Reported measurements

| formula | unit cell, lab-measured |
|---|---|
| Mg5Si8O20(OH)2(H2O)8 (palygorskite) | a = 5.2 Å, b = 18 Å, c = 13.4 Å |
| CaO (Fm-3m, rock salt) | a = 4.8 Å |